Measured properties

NaCN (Fm-3m, cubic, NaCl type (NaCN I), along [111], 473 K) | experimental | transverse speed of sound 1798 m/s
Zn4Si2O7(OH)2(H2O) (hemimorphite, single observed shear mode, near a-c plane; along = direction cosines, along [-0.092,0.027,-0.995], 298 K) | experimental | transverse speed of sound 3361 m/s
Al63Cu25Fe12 (icosahedral quasicrystal) | experimental | transverse speed of sound 3650 m/s
Na2CoGeO4 (orthorhombic, along [011]) | experimental | transverse speed of sound 2810 m/s
LiNa5Mo9O30 (polarised along c, along a) | experimental | transverse speed of sound 1187 m/s
Au (Fm-3m, fcc) | experimental | transverse speed of sound 1190 m/s
In (tetragonal, polarized [010]; from elastic constants, along [100]) | experimental | transverse speed of sound 1290 m/s
LiNbO3 (along c, 298 K) | experimental | transverse speed of sound 3562 m/s
MgAl2O4 (Fd-3m, spinel, average value) | experimental | transverse speed of sound 5470 m/s
Al (Fm-3m, polycrystal, fcc) | experimental | transverse speed of sound 3109 m/s
U (Cmcm, A20) | experimental | transverse speed of sound 1940 m/s
Ba0.4Na0.2NbO3 (mm2, piezoelectrically stiffened, thickness-shear mode, along b) | experimental | transverse speed of sound 3660 m/s
Au | experimental | transverse speed of sound 1220 m/s
PbSe (Fm-3m, NaCl type) | experimental | transverse speed of sound 1760 m/s
Al2O3 (fast shear mode, along a) | experimental | transverse speed of sound 6780 m/s
O2 (polycrystal, γ, 44 K) | experimental | transverse speed of sound 432 m/s